Laboratory data

Experiment gives H2NaZn3(AsO4)3 (at 589 nm, least principal value) a refractive index of 1.745.
Experiments find that (UO3)3(H2O)5 (at 589 nm, least principal value) has a refractive index of 1.735.
Experiments find that Na2Mg(CO3)2 (at 589 nm, in the basal plane) has a refractive index of 1.594.
Experiment gives Ge (Fd-3m, at 2600 nm, diamond) a refractive index of 4.07.
Experiment gives MgHAsO4(H2O)7 (at 589 nm, roesslerite, middle principal value) a refractive index of 1.53.
Experiments find that K2PdCl4 (middle principal value) has a refractive index of 1.714.
Experiments find that AlP (at photon energy near the band gap, 300 K) has a refractive index of 3.03.
Experiment gives CaAl2Si4O12(H2O)3.5 (at 589 nm, leonhardite, partially dehydrated natural laumontite, middle principal value) a refractive index of 1.516.
Experiments find that ZnAl2O4 (at 589 nm, gahnite, approximate value) has a refractive index of 1.8.
Experiments find that Ca1.65Na0.35Al1.65Si1.35O7 (P-421m, at 589 nm, melilite, in the basal plane) has a refractive index of 1.639.
Experiment gives BaB2O4 (at 532 nm, along c) a refractive index of 1.5548.
Experiment gives RbH2AsO4 (at 300 nm, along c) a refractive index of 1.5718.
Experiment gives Ca3Al2(SiO4)3 (at 589 nm) a refractive index of 1.735.
Experiments find that SiO2 (quartz, visible, along c) has a refractive index of 1.553.
Experiment gives Si (at 1550 nm) a refractive index of 3.47.
Experiments find that SiO2 (amorphous, film, at 193 nm, reactive evaporation at 300 C, packing density 0.92) has a refractive index of 1.57.
Experiments find that LiYF4 (I41/a, Ce-doped laser host) has a refractive index of 1.47.
Experiment gives SiO2 (amorphous, at 226.5 nm, fused silica) a refractive index of 1.523.
Experiments find that SiC (at 413.3 nm, hexagonal, 298 K) has a refractive index of 2.75.
Experiment gives MgAlBO4 (at 589 nm, sinhalite, middle principal value) a refractive index of 1.698.
Experiment gives K2Zn(SO4)2(H2O)6 (at 718 nm, least principal value) a refractive index of 1.4735.
Experiment gives KNO3 (Pnma, at 589 nm, niter, greatest principal value) a refractive index of 1.505.
Experiment gives ZnS (polycrystal, at 546 nm, Cleartran grade, 293 K) a refractive index of 2.3884.
Experiments find that CaF2 (Fm-3m, at 8000 nm, fluorite, read from a plotted curve) has a refractive index of 1.352.
Experiment gives MgO (at 365.015 nm, periclase, 296.45 K) a refractive index of 1.7719.
Experiment gives LiTaO3 (at 500 nm, along c) a refractive index of 2.2205.
Experiments find that Ca4Na2Al4(PO4)4O2F6(H2O)5 (P21/m, at 589 nm, morinite, middle principal value) has a refractive index of 1.563.
Experiment gives CaF2 (at 589.2 nm, synthetic, 288 K) a refractive index of 1.4339.
Experiment gives LiRbB4O7 (at 587.5 nm, greatest principal value, 298 K) a refractive index of 1.5443.
Experiments find that CaAl2Si2O8 (at 589 nm, hexagonal anorthite, along c) has a refractive index of 1.59.
Experiment gives K2SiF6 (at 589 nm, hieratite, cubic) a refractive index of 1.339.
Experiment gives CaSiO3 (at 589 nm, pseudowollastonite, middle principal value) a refractive index of 1.611.